According to lab measurements, GaSb has an elastic constant C12 of 40.3 GPa.

According to lab measurements, AlSb (F-43m, cubic ZnS structure) has an elastic constant C12 of 44.3 GPa.

According to lab measurements, Ag (fcc, adiabatic, 298 K) has an elastic constant C12 of 90.7 GPa.

According to lab measurements, ZnS (cubic, 93 K) has an elastic constant C12 of 65.4 GPa.